Experimental results

Task: give the experimental result for Ga4Ti5 (congruent, approximate).
Answer: melting point 1230 °C

Task: give the experimental result for MoOCl3.
Answer: melting point 310 °C

Task: give the experimental result for FeSi (P213, FeSi type).
Answer: melting point 1410 °C

Q: What melting point has been measured for SiO2 (high tridymite (β), hexagonal, metastable melting)?
A: 1670 °C.

Q: What melting point has been measured for BaTi4O9?
A: 1420 °C.

Q: What melting point has been measured for CdTeO3?
A: 695 °C.

Q: What melting point has been measured for LiPF6?
A: 194 °C.

Task: give the experimental result for ZrO2 (ceramic, structural zirconia ceramic).
Answer: melting point 2700 °C